Reported measurements

formula, source, unit cell
CeNa(PO3)4 (type II), measured, "a = 9.981 Å, b = 13.129 Å, c = 7.226 Å"
"Ag3In2Mo15Se19 (R-3c, In2Mo15Se19 type)", measured, "a = 9.966 Å, c = 57.288 Å"
"LaB6 (Pm-3m, film, CaB6 type, evaporated onto graphite, 298 K)", measured, a = 4.153 Å
"ThSe (Fm-3m, NaCl type, 298 K)", measured, a = 5.88 Å